Experiment gives BiOI (tetragonal) a density of 8 g/cm³.
Experiment gives SrSiO3 (C2, monoclinic) a density of 3.6 g/cm³.
Experiments find that CeC2 (I4/mmm, CaC2 type) has a density of 5.6 g/cm³.
Experiment gives Cu6Al2Si10O29(H2O)5 (ajoite) a density of 3 g/cm³.
Experiments find that Sn (I41/amd, white tin, 300 K) has a density of 7.3 g/cm³.
Experiment gives ZnSiO3 (R-3, powder, ilmenite, X-ray density) a density of 5.3 g/cm³.
Experiments find that SrNb2O6 (monoclinic, 298 K) has a density of 5.1 g/cm³.
Experiments find that ZnO (zincite) has a density of 5.7 g/cm³.
Experiments find that ZnS (hexagonal, 293 K) has a density of 4.1 g/cm³.
Experiment gives CoSe (288 to 298 K) a density of 7.7 g/cm³.
Experiments find that Sb2S3 (stibnite, specific gravity of mineral) has a density of 4.6 g/cm³.
Experiments find that ZnSeO4(H2O)5 (triclinic, 293 K) has a density of 2.6 g/cm³.